Experimental results

- Sr0.75Ba0.25Nb2O6 (tetragonal tungsten bronze): ferroelectric Curie temperature (experimental) 40 °C
- Ba(Zr0.05Ti0.95)O3: ferroelectric Curie temperature (experimental) 102 °C
- SrBi4Ti4O15: ferroelectric Curie temperature (experimental) 520 °C
- PbIn0.095Sc0.2225Nb0.3175Ti0.365O3 (ceramic, textured): ferroelectric Curie temperature (experimental) 270 °C
- (NH4)2(BeF4)0.8(SO4)0.2 (polycrystal, approximate value): ferroelectric Curie temperature (experimental) -130 °C
- (Bi0.5Na0.5TiO3)0.995(BaCu0.5W0.5O3)0.005: ferroelectric Curie temperature (experimental) 308 °C
- K4Ru(CN)6(H2O)3: ferroelectric Curie temperature (experimental) -14.5 °C
- BaLi0.6Al1.4F1.2O2.8: ferroelectric Curie temperature (experimental) 148 °C
- Sr2NaNb5O15 (ceramic, tungsten bronze, textured ceramic): ferroelectric Curie temperature (experimental) 280 °C
- Ba0.8Ca0.1Sr0.1Ti0.9Zr0.1O3 (ceramic, perovskite, permittivity maximum at 100 kHz, tetragonal-cubic): ferroelectric Curie temperature (experimental) 82 °C
- (PbFe0.5Nb0.5O3)0.53(PbFe0.6667W0.3333O3)0.30(PbMg0.3333Nb0.6667O3)0.17 (ceramic, perovskite, with 0.2 wt% Mn oxide): ferroelectric Curie temperature (experimental) 15 °C
- BaTiO3 (ceramic, commercial ceramic): ferroelectric Curie temperature (experimental) 115 °C
- BaTiO3: ferroelectric Curie temperature (experimental) 134 °C
- LiNbO3 (doped with 5.17 mol% Mg, congruent Li/Nb 0.946): ferroelectric Curie temperature (experimental) 1206 °C
- GeTe: ferroelectric Curie temperature (experimental) 354 °C
- Na0.3K0.7NbO3 (ceramic, perovskite, approximate; Mo-doped ceramic with small oxide additives, stated unchanged from undoped): ferroelectric Curie temperature (experimental) 430 °C
- Sr0.25Ba0.75Nb2O6 (tetragonal tungsten bronze): ferroelectric Curie temperature (experimental) 205 °C
- BaTiO3 (perovskite, bulk): ferroelectric Curie temperature (experimental) 130 °C
- Pb0.8Sn0.2Ti0.95Mn0.05O3 (ceramic, tetragonal perovskite, nominal composition, >95% dense): ferroelectric Curie temperature (experimental) 470 °C
- K0.5Na0.5NbO3 (ceramic, perovskite, hot pressed): ferroelectric Curie temperature (experimental) 420 °C
- SrBi2Nb2O9 (direct transition from A2_1am to I4/mmm): ferroelectric Curie temperature (experimental) 440 °C
- Ba0.95Ca0.05Ti0.95Zr0.03Sn0.02O3 (ceramic, perovskite): ferroelectric Curie temperature (experimental) 98 °C
- Ba0.25Sr0.75Nb2O6 (smeared (diffuse) transition, approximate): ferroelectric Curie temperature (experimental) 50 °C
- Bi2WO6 (Aurivillius (m = 1), approximate): ferroelectric Curie temperature (experimental) 950 °C
- Pb0.89La0.11(Zr0.65Ti0.35)0.9725O3 (ceramic): ferroelectric Curie temperature (experimental) 70 °C
- Pb3MgNb2O9 (perovskite, relaxor, broad transition, average from low-frequency permittivity maximum): ferroelectric Curie temperature (experimental) -8 °C
- Rb2Cd2(SO4)3 (cubic phase I to monoclinic phase II): ferroelectric Curie temperature (experimental) -144 °C
- Sr2KNb5O15 (tetragonal tungsten bronze): ferroelectric Curie temperature (experimental) 156 °C
- CaBi5Ti4FeO18 (layer-structure oxide, approximate; ferroelectricity marked uncertain): ferroelectric Curie temperature (experimental) 770 °C
- Pb0.88La0.12Zr0.4Ti0.6O3 (ceramic): ferroelectric Curie temperature (experimental) 145 °C
- SrTeO3: ferroelectric Curie temperature (experimental) 485 °C
- Pb0.7Sr0.3Nb2O6 (ceramic): ferroelectric Curie temperature (experimental) 380 °C